Measured properties

| formula | resistivity [μΩ cm], experimental |
|---|---|
| Cu0.381Ni0.619 (alloy, composition converted from wt%, 300 K) | 47.82 |
| Cu (near room temperature, 298 K) | 1.673 |
| Ti (α, hexagonal, 293 K) | 42 |
| Na (printed as conductivity, 273 K) | 4.35 |
| Cu2MnAl (Heusler) | 7 |
| Ga (solid at melting point, approximate, along a, 303 K) | 18 |
| Co (hexagonal, 300 K) | 5.99 |
| Mg (polycrystal, 477 K) | 7.45 |
| Cu (conductivity, commercial Cu-ETP grade) | 1.79 |
| Pd (Fm-3m, fcc) | 9.33 |
| Ni0.732Fe0.118Cu0.131Mo0.019 (γ, 72 wt% Ni, 14 wt% Cu, 3 wt% Mo alloy) | 56 |
| Mo (polycrystal, conductivity, sintered, 99.5% purity) | 5.88 |
| TiN (ceramic, 3203 K) | 340 |
| Pt | 9.74 |
| ZrB2 (hexagonal) | 7 |
| LaSi2 (293 K) | 236 |
| Ir (residual resistivity subtracted, 295 K) | 5.1 |
| Cu (film, RF-sputtered, annealed at 450 C in nitrogen, large-grained) | 1.76 |
| K (printed as conductivity) | 7.14 |
| Pb (Fm-3m, fcc, limit for highest purity, annealed, 273 K) | 19.3 |
| Cu0.795Mn0.205 (373 K) | 59.15 |
| K (77 K) | 1.4 |
| SmFeAsO (300 K) | 3000 |
| W (bulk metal reference value) | 4.6 |